Take the band gap of thallium bismuth disulfide (TlBiS₂) to be around 0.4 eV.

TlSbSe₂ is characterized by a band gap of 0.82 eV.